Experimental results

Ga (solid at the melting point, 302.9 K) by measurement -> density 5.9 g/cm³
Pu (isotope Pu-239) by measurement -> density 20 g/cm³
Tb (hcp, 298 K) by measurement -> density 8.2 g/cm³
TiB2 (hexagonal) by measurement -> density 4.5 g/cm³
UGa3 (Pm-3m, Cu3Au type) by measurement -> density 9.7 g/cm³
Ba0.4Sr0.6Nb2O6 (tungsten bronze, approximate) by measurement -> density 5.4 g/cm³
Mg2(PO4)(OH) (holtedahlite, measured specific gravity, natural sample) by measurement -> density 2.9 g/cm³
Mg6Si4O10(OH)8 (chrysotile) by measurement -> density 2.5 g/cm³
CaEr2Te4 (CaHo2Se4 type, rhombohedral) by measurement -> density 6.2 g/cm³
UH6(UO2SiO4)6(H2O)30 (swamboite) by measurement -> density 4 g/cm³
C (graphite, pure Sri Lanka natural graphite, approximate) by measurement -> density 2.2 g/cm³
Na2SO4 (Fddd, thenardite) by measurement -> density 2.7 g/cm³